Reported measurements

Q: What unit cell has been measured for Tm2Te3 (φ)?
A: a = 12.09 Å, b = 8.55 Å, c = 25.65 Å.

Task: give the experimental result for Br (A14 type).
Answer: unit cell a = 4.48 Å, b = 6.67 Å, c = 8.72 Å

Task: give the experimental result for NiP2 (NiP2 type).
Answer: unit cell a = 6.37 Å, b = 5.62 Å, c = 6.07 Å

Q: What unit cell has been measured for CdMg3 (Mg3Cd type)?
A: c = 5.08 Å.

Q: What unit cell has been measured for HfOs2 (P63/mmc, C14)?
A: a = 5.18 Å, c = 8.47 Å.

Q: What unit cell has been measured for CoAsS (F1 type)?
A: a = 5.56 Å.

Q: What unit cell has been measured for Ba1.14K0.72VS4?
A: a = 9.16 Å, b = 12.14 Å, c = 6.73 Å.

Q: What unit cell has been measured for Ba2Ge2Te5 (orthorhombic)?
A: a = 13.4 Å, b = 9.18 Å, c = 9.95 Å.

Task: give the experimental result for Nd(Rh0.85Ru0.15)4B4 (I41/acd, LuRu4B4 type).
Answer: unit cell a = 7.54 Å, c = 14.97 Å

Q: What unit cell has been measured for Cu (fcc)?
A: a = 3.61 Å.

Task: give the experimental result for NaAg2 (Fd-3m, MgCu2 type).
Answer: unit cell a = 7.91 Å

Q: What unit cell has been measured for PrO2 (HP, alpha-PbCl2 type, 293 K)?
A: c = 7.03 Å.

Task: give the experimental result for KAlSiO4 (kaliophilite, hexagonal).
Answer: unit cell a = 27.06 Å, c = 8.61 Å

Q: What unit cell has been measured for SiO2 (OP tridymite, high-temperature phase, listed with 155 C)?
A: a = 26.17 Å, b = 4.99 Å, c = 8.2 Å.

Task: give the experimental result for Sc2Pd2O7 (Fd-3m, pyrochlore).
Answer: unit cell a = 9.8 Å

Q: What unit cell has been measured for V19Ni11 (P42/mnm, D8b)?
A: a = 8.97 Å, c = 4.64 Å.

Q: What unit cell has been measured for Ti0.4787Al0.5213 (P4/mmm, L1_0)?
A: a = 3.99 Å, c = 4.07 Å.

Q: What unit cell has been measured for Li4Cu2.6GeCo4Sn12S32 (cubic, electrochemically lithiated)?
A: a = 10.17 Å.

Task: give the experimental result for Al6Mn.
Answer: unit cell a = 7.56 Å, b = 6.5 Å, c = 8.87 Å

Task: give the experimental result for CuAl6(PO4)4(OH)8(H2O)4 (turquoise).
Answer: unit cell a = 7.42 Å, b = 7.63 Å, c = 9.91 Å

Q: What unit cell has been measured for MgPt3O6 (powder, orthorhombic)?
A: a = 9.93 Å, b = 7.12 Å, c = 6.3 Å.

Q: What unit cell has been measured for Zr2ON2 (Ia-3, bixbyite)?
A: a = 10.14 Å.

Q: What unit cell has been measured for NaBH4 (Fm-3m, powder)?
A: a = 6.15 Å.

Q: What unit cell has been measured for IrSn (P63/mmc, NiAs type (B8))?
A: a = 3.99 Å, c = 5.57 Å.

Q: What unit cell has been measured for TlPb14As17S40 (buynite, monoclinic)?
A: a = 7.92 Å, b = 25.71 Å, c = 8.35 Å.

Q: What unit cell has been measured for TbO(OH) (monoclinic)?
A: a = 6.04 Å, b = 3.69 Å, c = 4.33 Å.

Q: What unit cell has been measured for RhS2?
A: a = 5.58 Å.

Q: What unit cell has been measured for PbBi2Ta2O9 (Bi4Ti3O12-related layered perovskite, pseudo-tetragonal subcell)?
A: a = 3.88 Å, c = 25.3 Å.

Q: What unit cell has been measured for Sb2Te3 (R-3m)?
A: a = 4.26 Å, c = 30.44 Å.

Q: What unit cell has been measured for TmTe (Fm-3m, rocksalt)?
A: a = 6.35 Å.

Task: give the experimental result for Nd0.72Y0.28Al3(BO3)4.
Answer: unit cell a = 9.32 Å, c = 7.29 Å

Q: What unit cell has been measured for AmH3 (hexagonal)?
A: a = 3.77 Å, c = 6.75 Å.